By experiment, one obtains for Ge (573 K) a thermal conductivity of 29 W/(m K).
By experiment, one obtains for Ba8Ga16Si30 (lattice part, electronic part subtracted by Wiedemann-Franz, approximate, 298 K) a thermal conductivity of 1.1 W/(m K).
Measurements on Sb (800 K) yield a thermal conductivity of 20 W/(m K).
By experiment, one obtains for In0.914Pb0.086 (approximate, alloy composition given in wt%, 77 K) a thermal conductivity of 24 W/(m K).
Measurements on UO2 (approximate value, 293 K) yield a thermal conductivity of 10 W/(m K).
Measurements on Cs yield a thermal conductivity of 36.1 W/(m K).
Measurements on Al2O3 (ceramic, nominally 99.5% pure, 373 K) yield a thermal conductivity of 27.2 W/(m K).
Measurements on Ni (623 K) yield a thermal conductivity of 59.4 W/(m K).
By experiment, one obtains for S (293 K) a thermal conductivity of 0.26 W/(m K).
By experiment, one obtains for KY(WO4)2 (wolframite type) a thermal conductivity of 3.3 W/(m K).
Measurements on Tb (along c, 200 K) yield a thermal conductivity of 13 W/(m K).
By experiment, one obtains for Al2O3 (R-3c, ceramic, α (corundum), about 99% pure, 573 K) a thermal conductivity of 16.3 W/(m K).